## ThO2 (for U, 2073 to 2273 K)
Measured results
activation energy of diffusion: 76.4 kcal/mol

## Th (polycrystal, α, for Pa, 1043 to 1183 K)
Measured results
activation energy of diffusion: 74.7 kcal/mol

## Cr0.69Fe0.31 (polycrystal, for Cr, 1223 to 1593 K)
Measured results
activation energy of diffusion: 75.5 kcal/mol

## Li (polycrystal, for Sn, 381 to 447 K)
Measured results
activation energy of diffusion: 15 kcal/mol